Measured properties

[experimental] CaNb2O6 (eps11, at 5-500 kHz, along a, 298 K): static permittivity = 23
[experimental] Ca0.65La0.35Ti0.65Al0.35O3 (ceramic, microwave frequency, undoped, approximate): static permittivity = 41
[experimental] SrTiO3 (Pm-3m, cubic perovskite, 0 to 10 MHz, 298 K): static permittivity = 275
[experimental] Ba0.995La0.005TiO3 (ceramic, 298 K): static permittivity = 8000
[experimental] Nd2O3 (polycrystal, 298 K): static permittivity = 20
[experimental] BaTiO3 (cubic, at 1 MHz, 448 K): static permittivity = 1610
[experimental] Al2O3 (ceramic, 95% density): static permittivity = 9
[experimental] BN (film, turbostratic, CVD): static permittivity = 4.4
[experimental] CaSO4(H2O)2 (gypsum, along b): static permittivity = 5.2